formula & method & cohesive energy [kcal/mol] \\
\hline
Mn (enthalpy of atomization at 298 K, 298 K) & experiment & 67.7 \\
Al (sublimation energy, 0 K) & experiment & 76 \\